Reported measurements

GaAs ((100) face, p-type, with Ti) by measurement -> Schottky barrier for holes 0.56 eV
SiC (P63mc, 4H, p-type, with Ti0.58W0.42, 573 K) by measurement -> Schottky barrier for holes 2 eV
C (Fd-3m, (001) face, diamond, hydrogen-terminated surface, with Mg) by measurement -> Schottky barrier for holes 0.94 eV
InAs (p-type; C-V method said to underestimate barrier, with Au, 77 K) by measurement -> Schottky barrier for holes 0.47 eV
Si (p-type Si, epitaxial CoSi2, with CoSi2) by measurement -> Schottky barrier for holes 0.46 eV
CuInSe2 (effective barrier height, with Mo) by measurement -> Schottky barrier for holes 0.8 eV
CuGaS2 (with Cu) by measurement -> Schottky barrier for holes 0.9 eV
GaTe (with Au) by measurement -> Schottky barrier for holes 0.45 eV
GaP (with Au) by measurement -> Schottky barrier for holes 0.96 eV
Si (p-type, with Ni) by measurement -> Schottky barrier for holes 0.45 eV
CdTe ((100) face, as-deposited electroless contact, HNO3-HI-tartaric acid etch, with Au) by measurement -> Schottky barrier for holes 0.45 eV
Si ((100) face, p-type, annealed at 673 K for 30 min, Cu reacted to copper-rich silicide, with Cu, 95 to 290 K) by measurement -> Schottky barrier for holes 0.49 eV